The band gap is 2.8 eV for zinc nitride fluoride (Zn2NF) and 3.3 eV for zinc germanium dinitride.